Measured properties

When NaFe9(OH)10(PO4)6(H2O)5 (at 589 nm, greatest principal value) is measured, the refractive index is 1.805.
When Fe2(OH)2(SO4)2(H2O)7 (P-1, at 589 nm, hohmannite, middle principal value) is measured, the refractive index is 1.643.
When MgF2 (at 3000 nm, 298 K) is measured, the refractive index is 1.364.
Researchers measured Sm2(SO4)3(H2O)8 (at 589 nm, monoclinic, middle principal value) and found that its refractive index is 1.552.
Researchers measured KNO3 (at 589 nm, saltpeter, middle principal value) and found that its refractive index is 1.5056.
When CaSi4Al2O12(H2O)4 (Cm, at 589 nm, laumontite, middle principal value) is measured, the refractive index is 1.52.
When Ca3SiO5 (at 589 nm, along c) is measured, the refractive index is 1.716.
Researchers measured CaWO4 (at 589 nm, in the basal plane, 298 K) and found that its refractive index is 1.92.
When Na4P2O7(H2O)10 (at 589 nm, monoclinic, greatest principal value) is measured, the refractive index is 1.46.
Researchers measured NaAlSi2O6 (at 589 nm, jadeite, middle principal value) and found that its refractive index is 1.665.
When NH4H2PO4 (at 300 nm, tetragonal, along c) is measured, the refractive index is 1.5137.
Researchers measured BeAl2O4 (at 589 nm, chrysoberyl, alexandrite variety) and found that its refractive index is 1.75.